Values from experiment

formula	formation enthalpy (measured) [kcal/mol]
UIBr3 (298 K)	-177
HoH2 (from dissociation pressures)	-54
AgSCN (thiocyanate, 298 K)	21
Al2O3 (298 K)	-388
SrMoO4 (298 K)	-370
AgCl (Fm-3m, NaCl type, 298 K)	-30
NdTe (298 K)	-72
ThC0.81 (298 K)	-24